{"formula": "(NH4)Ga2Co(PO4)3(H2O)2 (monoclinic)", "source": "measured", "monoclinic angle β [°]": 108.43}
{"formula": "Pb2(UO2)(TeO3)3 (P21/n setting)", "source": "measured", "monoclinic angle β [°]": 91.2}